Reported measurements

In the laboratory, GaAs (film, hole trap, LPE-grown, for Cu_Ga-V_As complex) shows a defect level above the valence band of 0.45 eV.